Measured properties

Experiments find that Au has a bulk modulus of 166.6 GPa.